Experimental results

Task: give the experimental result for FeOOH (lepidocrocite (γ), relative to alpha-Fe, for Fe, 298 K).
Answer: isomer shift 0.35 mm/s

Task: give the experimental result for Zn0.93Fe0.07O (P63mc, powder, zincite, relative to alpha-Fe; as-milled, nominal composition, for Fe, 298 K).
Answer: isomer shift 0.22 mm/s

Task: give the experimental result for CoSb3 (powder, relative to InSb at 4 K, for Sb, 4 K).
Answer: isomer shift -1.42 mm/s

Task: give the experimental result for ICl (127I, relative to ZnTe, for I).
Answer: isomer shift -0.62 mm/s